## WS2 (film, hexagonal, in sulfide scale grown on W, for S, 973 to 1473 K)
Experimental results
activation energy of diffusion: 11 kcal/mol